Reported measurements

- Na (atomization energy of the metal): cohesive energy (measured) 25.9 kcal/mol
- Au (Fm-3m, fcc, latent heat of sublimation): cohesive energy (measured) 84 kcal/mol
- Ru (P63/mmc, hcp, heat of sublimation): cohesive energy (measured) 155 kcal/mol
- Lu (P63/mmc, hcp, atomization enthalpy at 298 K, 298 K): cohesive energy (measured) 99 kcal/mol
- LiCl: cohesive energy (measured) 165 kcal/mol
- Ca (Fm-3m, ccp, enthalpy of atomization, 298 K): cohesive energy (measured) 42.81 kcal/mol
- Mn: cohesive energy (measured) 66.9 kcal/mol
- Cs (bcc, sublimation enthalpy): cohesive energy (measured) 18.8 kcal/mol
- CsH (298 K): cohesive energy (measured) 82.7 kcal/mol
- Cs (Im-3m, bcc, atomization enthalpy at 298 K, 298 K): cohesive energy (measured) 19 kcal/mol
- Ar (solid): cohesive energy (measured) 1.77 kcal/mol
- Cs: cohesive energy (measured) 18.7 kcal/mol
- Cs (enthalpy of atomisation at 298 K, 298.15 K): cohesive energy (measured) 18.32 kcal/mol
- Er: cohesive energy (measured) 70.7 kcal/mol
- Pd (enthalpy of formation of gaseous atoms at 298 K, 298 K): cohesive energy (measured) 91 kcal/mol
- La (enthalpy of atomisation at 298 K, 298 K): cohesive energy (measured) 103.1 kcal/mol
- BaF2: cohesive energy (measured) 367.4 kcal/mol
- CuCl (four-coordinate structure): cohesive energy (measured) 143 kcal/mol
- Pu (standard enthalpy of sublimation at 298 K, 298.15 K): cohesive energy (measured) 82.1 kcal/mol
- Ni (heat of sublimation to atoms at 25 C, 298 K): cohesive energy (measured) 102.8 kcal/mol
- KCl (Fm-3m, rock-salt): cohesive energy (measured) 154.6 kcal/mol
- BaS: cohesive energy (measured) 218 kcal/mol
- Mo (Im-3m, bcc, latent heat of sublimation): cohesive energy (measured) 155 kcal/mol
- Tl (standard enthalpy of formation of gaseous atoms): cohesive energy (measured) 43.6 kcal/mol
- Ag (heat of sublimation at the melting point): cohesive energy (measured) 65.4 kcal/mol
- Tl (enthalpy of atomization at 298 K, 298 K): cohesive energy (measured) 43.55 kcal/mol
- Sb (298 K): cohesive energy (measured) 60 kcal/mol
- Tl (atomisation enthalpy at 298 K, 298 K): cohesive energy (measured) 43 kcal/mol
- K (Im-3m, bcc, enthalpy of atomization, 298 K): cohesive energy (measured) 21.3 kcal/mol
- V (enthalpy of atomization): cohesive energy (measured) 122.8 kcal/mol
- NaF (experimental atomization energy per formula unit): cohesive energy (measured) 181.8 kcal/mol
- Cr (sublimation enthalpy, extrapolated to 0 K, 0 K): cohesive energy (measured) 93.5 kcal/mol